Measured properties

[experimental] Lu2O3 (cubic): melting point = 2487 °C
[experimental] SiO2 (cristobalite): melting point = 1702 °C
[experimental] Ag3AuS2: melting point = 755 °C
[experimental] Cs3VCl6: melting point = 726 °C
[experimental] PSBr3 (cubic): melting point = 38 °C
[experimental] Na2S(H2O)2.5: melting point = 97.5 °C
[experimental] ZnS (P63mc, wurtzite, under 50 atm): melting point = 1700 °C
[experimental] MoB12 (hexagonal): melting point = 2020 °C